Laboratory data

When Bi2Te3 (conductivity 1000 S/cm, 298 K) is measured, the thermal conductivity is 0.02 W/(cm K).
Researchers measured GaAs (solid near melting point) and found that its thermal conductivity is 0.07 W/(cm K).
When BeAl2O4 (Pnma, chrysoberyl, Cr-doped (alexandrite)) is measured, the thermal conductivity is 0.23 W/(cm K).
When Pd (293 K) is measured, the thermal conductivity is 0.7 W/(cm K).
Researchers measured B6As (R-3m, boron carbide type, rhombohedral, crystal orientation not reported, 300 K) and found that its thermal conductivity is 1.2 W/(cm K).
Researchers measured TiO2 (polycrystal, recommended value, 99.5% pure, 98% dense, 800 K) and found that its thermal conductivity is 0.0394 W/(cm K).
Researchers measured SiC (P63mc, 4H, semi-insulating, along c, 373 K) and found that its thermal conductivity is 2.6 W/(cm K).
Researchers measured C (graphite, pyrolytic, parallel to layer planes, in the basal plane, 373.2 K) and found that its thermal conductivity is 15.1 W/(cm K).
When Al (99.996% pure, 100 K) is measured, the thermal conductivity is 3 W/(cm K).
Researchers measured Al0.5Ga0.5As and found that its thermal conductivity is 0.1 W/(cm K).
When Ta (70 K) is measured, the thermal conductivity is 0.616 W/(cm K).
When Mg0.85Ni0.15O (ceramic, solid solution, corrected to zero porosity, 858.2 K) is measured, the thermal conductivity is 0.0477 W/(cm K).